In the laboratory, Al (polycrystal, 1199 high-purity grade, O temper, 273 to 373 K) shows a heat capacity of 24.3 J/(mol K). In the laboratory, NiBr2 (298.15 K) shows a heat capacity of 75.4 J/(mol K).